Experimental results

## TlBa2Ca2Cu3O9
Lab-measured results
superconducting temperature: 123 K

## Nb2SnC
Lab-measured results
superconducting temperature: 7.8 K